Laboratory data

Task: give the experimental result for MgAl2O4 (298 K).
Answer: formation enthalpy -553 kcal/mol

Q: What formation enthalpy has been measured for NaHSO4 (triclinic)?
A: -269 kcal/mol.

Task: give the experimental result for ZrO2 (monoclinic, 298 K).
Answer: formation enthalpy -258 kcal/mol

Q: What formation enthalpy has been measured for NiCO3 (298 K)?
A: -163 kcal/mol.

Task: give the experimental result for KAl3Si3O10(OH)2 (muscovite).
Answer: formation enthalpy -1430 kcal/mol

Q: What formation enthalpy has been measured for PbO (massicot (yellow))?
A: -52 kcal/mol.

Q: What formation enthalpy has been measured for NaNO3?
A: -111 kcal/mol.

Task: give the experimental result for LiI (relative to gaseous iodine, 298 K).
Answer: formation enthalpy -71 kcal/mol